Experimental results

Task: give the experimental result for MoO2 (3d3/2, for Mo).
Answer: core-level binding energy 232.9 eV

Q: What core-level binding energy has been measured for Ce (4s1/2, for Ce)?
A: 289 eV.

Q: What core-level binding energy has been measured for MoS2 (3d5/2, referenced to adventitious C 1s 285.0 eV, for Mo)?
A: 229.6 eV.

Q: What core-level binding energy has been measured for Co (2s, relative to Fermi level, for Co)?
A: 925.1 eV.

Task: give the experimental result for BaF2 (Fm-3m, fluorite, 5p, charging and energy reference uncertain, for Ba).
Answer: core-level binding energy 23.6 eV

Task: give the experimental result for GdF3 (3d5/2, relative to vacuum level, for Gd).
Answer: core-level binding energy 1196.6 eV

Task: give the experimental result for Yb (Fm-3m, fcc, 5p1/2, for Yb).
Answer: core-level binding energy 30.1 eV

Q: What core-level binding energy has been measured for Ga2O3 (3d, for Ga)?
A: 21 eV.

Task: give the experimental result for V (2p3/2, for V).
Answer: core-level binding energy 513 eV

Q: What core-level binding energy has been measured for Be (1s, for Be)?
A: 111.7 eV.

Q: What core-level binding energy has been measured for Ce (5p, for Ce)?
A: 19 eV.

Q: What core-level binding energy has been measured for Pd (3d5/2, lower-binding-energy of two surface/bulk components, for Pd)?
A: 334.35 eV.

Q: What core-level binding energy has been measured for SrCO3 (3d5/2, carbonate formed on metal, for Sr)?
A: 133.8 eV.

Q: What core-level binding energy has been measured for (ZrO2)0.97(Y2O3)0.03 (P42/nmc, ceramic, tetragonal, 3d5/2, surface after immersion in simulated body fluid, for Zr, 298 K)?
A: 181.6 eV.

Q: What core-level binding energy has been measured for MoS2 (monolayer, 2p3/2, for S)?
A: 162.8 eV.

Task: give the experimental result for CuFeO2 (polycrystal, delafossite, 2p3/2, for Cu, 298 K).
Answer: core-level binding energy 932.5 eV

Task: give the experimental result for Zn (3p3/2, for Zn).
Answer: core-level binding energy 89.6 eV

Task: give the experimental result for FeS2 (Pa-3, pyrite, 2p3/2, disulfide component of air-oxidized surface, C 1s at 284.6 eV, for S).
Answer: core-level binding energy 162.1 eV

Q: What core-level binding energy has been measured for CsI (3p3/2, for Cs)?
A: 999.4 eV.

Q: What core-level binding energy has been measured for In (N2,3 (4p), for In)?
A: 77 eV.

Task: give the experimental result for PbS (Fm-3m, galena, 4f7/2, C 1s at 284.6 eV, for Pb, 298 K).
Answer: core-level binding energy 137.4 eV

Q: What core-level binding energy has been measured for Ni2O3 (2p3/2, for Ni)?
A: 856.7 eV.

Q: What core-level binding energy has been measured for U (5d5/2, for U)?
A: 94.2 eV.

Task: give the experimental result for Na2SO3 (2s, for Na).
Answer: core-level binding energy 63 eV

Q: What core-level binding energy has been measured for Fe3(PO4)2(H2O)8 (powder, vivianite, 2p3/2, partly oxidised sample, C 1s at 284.6 eV, for P)?
A: 133.4 eV.

Task: give the experimental result for Tl (4f7/2, for Tl).
Answer: core-level binding energy 119 eV

Q: What core-level binding energy has been measured for Ni (film, 2p3/2, fitted component of corroded Ni coating surface, for Ni)?
A: 852.4 eV.

Task: give the experimental result for Pb (4p1/2, for Pb).
Answer: core-level binding energy 763 eV

Task: give the experimental result for Ho2O3 (3d3/2, for Ho).
Answer: core-level binding energy 1391 eV

Task: give the experimental result for I (4s, from valence band top, for I).
Answer: core-level binding energy 186 eV

Q: What core-level binding energy has been measured for BiI3 (4f7/2, for Bi)?
A: 159.5 eV.

Task: give the experimental result for Cu2O (2p, relative to highest occupied level, for Cu).
Answer: core-level binding energy 932.2 eV